The conduction band of Ba₃Ge₂O₄Te₃ lies 2.08 eV above its valence band.

The conduction band of Hg0.8Cd0.2Te lies about 0.17 eV above its valence band.

Consider KAgTeS₃, which has a band gap of approximately 2.4 eV.

Consider MoTe₂, which has a band gap of approximately 1.0 eV.